When Sn (for Sn, in the basal plane) is measured, the diffusion prefactor D0 is 11 cm²/s.